composition, source, linear thermal expansion coefficient [10⁻⁶/K]
KAlSiO4 (kalsilite), experimental, 15
"RbBr (Fm-3m, NaCl structure, 600 K)", experimental, 48
"Ga (orthorhombic, along a, 273 to 293 K)", experimental, 12
Si (800 K), experimental, 4.3